K0.88Mg2.56Si4O10F2 (1M mica, mean over O and F, octahedral M2 site, for Mg-O) by measurement -> bond length 2.1 Å
C (α graphite (hexagonal), for C-C) by measurement -> bond length 1.4 Å
AlCl3 (C2/m, for Al-Cl) by measurement -> bond length 2.3 Å
Cs3Mo2Cl9 (bridging halogen, for Mo-Cl) by measurement -> bond length 2.5 Å
KAl3Si3O10(OH)2 (C2/c, powder, muscovite 2M1, mean over tetrahedral site T1, shared by Si and Al, for Si-O, 293 K) by measurement -> bond length 1.7 Å
HgNH2Br (Pmm2, powder, for Hg-N) by measurement -> bond length 2.1 Å
MnCl2(H2O)4 (water H2O(2), first H, for O-H) by measurement -> bond length 0.97 Å
Rb9O2 (P21/m, mean, Rb coordinated by two O, for Rb-O) by measurement -> bond length 2.8 Å
CuO (equatorial Cu-O in elongated CuO6 octahedron, for Cu-O) by measurement -> bond length 1.9 Å
Cs (for Cs-Cs, 263 K) by measurement -> bond length 5.3 Å
Ga2O3 (C2/m, β, Ga(2)-O(2) bond, octahedral Ga, for Ga-O) by measurement -> bond length 1.9 Å
BaTiSi3O9 (mean Si-O distance in the silicate tetrahedra, for Si-O) by measurement -> bond length 1.6 Å